Experimental results

Experiments find that C (powder, graphite, graphitized carbon black, isosteric heat, for trans-oct-2-ene) has a heat of adsorption of 12.7 kcal/mol.

Experiment gives W ((110) face, for CO) a heat of adsorption of 27 kcal/mol.

Experiment gives C (powder, graphite, graphitized carbon black Sterling FTG, isosteric, zero coverage, for C3H8) a heat of adsorption of 5.87 kcal/mol.

Experiment gives Ir (metal-atom bond strength, relative to free gas atom, for O) a heat of adsorption of 92 kcal/mol.

Experiments find that W ((110) face, low coverage, dissociative adsorption, for H2) has a heat of adsorption of 33 kcal/mol.

Experiments find that Pd (film, evaporated film, initial heat at zero coverage, for H2, 298 K) has a heat of adsorption of 27 kcal/mol.

Experiment gives Cu2O (initial heat, reduced surface, for O2, 298 K) a heat of adsorption of 55 kcal/mol.

Experiments find that Cu2O (initial heat, fast chemisorption, for C2H4) has a heat of adsorption of 20 kcal/mol.

Experiments find that ZnO (initial heat, oxidized surface, for CO, 298 K) has a heat of adsorption of 18 kcal/mol.

Experiments find that C (powder, graphite, graphitized carbon black, zero coverage, for C2H6) has a heat of adsorption of 4.3 kcal/mol.

Experiment gives Pt ((100) face, fcc, for N2) a heat of adsorption of 9 kcal/mol.

Experiments find that W (film, initial heat, for CO2, 298 K) has a heat of adsorption of 120 kcal/mol.